According to lab measurements, Ba7.79Ga14.81Si31.40 (polycrystal, 4.4e+20 carriers per cm³, clathrate, n-type, Hall, 298 K) has an electron mobility of 8.4 cm²/(V s). According to lab measurements, CdSe (P63mc, wurtzite, 300 K) has an electron mobility of 900 cm²/(V s). In the laboratory, InP shows an electron mobility of 6460 cm²/(V s). In the laboratory, Se (α-monoclinic, approximate, lattice-scattering limited, drift, 298 K) shows an electron mobility of 2 cm²/(V s). In the laboratory, InP (film, 5.6e+15 carriers per cm³, undoped, 3 um GSMBE layer, Hall, 300 K) shows an electron mobility of 3780 cm²/(V s). According to lab measurements, InP (film, 1.1e+14 carriers per cm³, n-type, VPE-grown, 300 K) has an electron mobility of 6000 cm²/(V s). In the laboratory, GaAs (film, MBE-grown epitaxial layer, Hall, 298 K) shows an electron mobility of 8100 cm²/(V s). According to lab measurements, In0.53Ga0.47As (298 K) has an electron mobility of 14000 cm²/(V s). In the laboratory, ZnSe (film, 1.5e+18 carriers per cm³, n-type, Cl-doped, grown by atomic layer epitaxy, Hall) shows an electron mobility of 480 cm²/(V s). In the laboratory, GaAs (F-43m, zincblende, donor density about 1e17 cm-3, 300 K) shows an electron mobility of 4800 cm²/(V s). In the laboratory, InP shows an electron mobility of 6600 cm²/(V s). In the laboratory, SiC (P63mc, 3e+18 carriers per cm³, 6H, n-type, sublimation-grown bulk) shows an electron mobility of 68 cm²/(V s). According to lab measurements, GaAs (guide value, pure material, 300 K) has an electron mobility of 8500 cm²/(V s). According to lab measurements, CdTe (undoped, 300 K) has an electron mobility of 1050 cm²/(V s). In the laboratory, InAs shows an electron mobility of 28000 cm²/(V s). According to lab measurements, CaO (Fm-3m, cubic, 700 K) has an electron mobility of 8 cm²/(V s). According to lab measurements, InAs (0.0035 ohm cm, 300 K) has an electron mobility of 25000 cm²/(V s). According to lab measurements, PbS (300 K) has an electron mobility of 575 cm²/(V s). According to lab measurements, InN (film, 4e+17 carriers per cm³) has an electron mobility of 2100 cm²/(V s). According to lab measurements, MoS2 (film, undoped, n-type, CVT-grown, Hall, 298 K) has an electron mobility of 79 cm²/(V s). In the laboratory, ZnO (film, 4.5e+19 carriers per cm³, n-type, unimplanted thin film, Hall, 298 K) shows an electron mobility of 2.1 cm²/(V s). In the laboratory, Si (film, 1.8e+17 carriers per cm³, n-type, silicon-on-sapphire film under 1 um, flat band, corrected for insulating bottom layer, Hall) shows an electron mobility of 366 cm²/(V s). In the laboratory, C (diamond, approximate, low field, intrinsic or lightly doped; literature values vary strongly, 300 K) shows an electron mobility of 1900 cm²/(V s). According to lab measurements, GaAs (1e+17 carriers per cm³, doping level 1e17 cm-3) has an electron mobility of 4300 cm²/(V s). According to lab measurements, Hg0.7Cd0.3Te (film, 3.6e+14 carriers per cm³, n-type, Hg-annealed at 260 C, Hall, 77 K) has an electron mobility of 26000 cm²/(V s). According to lab measurements, Si (film, 3.4e+16 carriers per cm³, n-type, silicon-on-sapphire film under 1 um, carrier density assumes uniform conduction, Hall) has an electron mobility of 400 cm²/(V s). According to lab measurements, Si (film, 1.1e+21 carriers per cm³, P-doped, as-deposited plasma-CVD, 200 nm thick, vacancy-rich, Hall, 298 K) has an electron mobility of 14.76 cm²/(V s). In the laboratory, InSb (77 K) shows an electron mobility of 1000000 cm²/(V s). According to lab measurements, Hg0.8Cd0.2Te (n-type, 77 K) has an electron mobility of 200000 cm²/(V s). In the laboratory, Si (film, polycrystalline hot-wire CVD film, highest value reached, <220> texture) shows an electron mobility of 20 cm²/(V s). In the laboratory, CuInSe2 (I-42d, chalcopyrite, n-type) shows an electron mobility of 320 cm²/(V s). According to lab measurements, Pd (Hall, 298 K) has an electron mobility of 7.13 cm²/(V s).